When CeRu4Sn6 (high-temperature Curie-Weiss fit, field 0.4 T, along c) is measured, the Curie-Weiss temperature is -395 K. When Gd3Ga5O12 (garnet) is measured, the Curie-Weiss temperature is -2.3 K. Researchers measured UAlNi (P-62m, Fe2P type, Curie-Weiss fit with temperature-independent term) and found that its Curie-Weiss temperature is -7 K. Researchers measured GdAgSn (P63/mmc, polycrystal, CaIn2 type, modified Curie-Weiss fit above 52 K) and found that its Curie-Weiss temperature is -53.7 K.